Measured properties

Cd(IO3)2 (298 K) | lab-measured | density 6.43 g/cm³
Al3(OH)3(PO4)2(H2O)5 (wavellite, specific gravity of natural mineral) | lab-measured | density 2.32 g/cm³
ThB6 (Pm-3m, CaB6 type) | lab-measured | density 7.1 g/cm³
Ru (P63/mmc, hcp, from unit cell) | lab-measured | density 12.368 g/cm³
H1.07Ti1.73O3.95(H2O)0.5 (powder, layered titanate) | lab-measured | density 2.4 g/cm³
Nd (bcc) | lab-measured | density 6.8 g/cm³
K2Sn2S8 (monoclinic, calculated from the measured cell) | lab-measured | density 2.95 g/cm³
SrThO3 (orthorhombic perovskite, theoretical density) | lab-measured | density 7.07 g/cm³